Values from experiment

(CeO2)0.90(Sm2O3)0.10 (Fm-3m, fluorite) by measurement -> unit cell a = 5.414 Å
GdSi2 (α-GdSi2 type) by measurement -> unit cell a = 4.09 Å, b = 4.01 Å, c = 13.44 Å